Measured properties

compound & method & unit cell \\
\hline
PrScO3 (orthorhombic) & experiment & a = 5.62 Å, b = 5.78 Å, c = 8.03 Å \\
V5Al8 (I-43m, γ-brass type) & experiment & a = 9.21 Å \\
NaNO2 (ferroelectric, body-centred orthorhombic, 298 K) & experiment & a = 3.56 Å, b = 5.56 Å, c = 5.38 Å \\
NaAlSiO4 & experiment & a = 9.99 Å, c = 8.46 Å \\